Experiments find that B4C (whisker) has a melting point of 2426 °C. Experiment gives B20H16 a melting point of 199 °C. Experiment gives AgSr (congruent) a melting point of 680 °C. Experiments find that Li3N (in N2) has a melting point of 813 °C.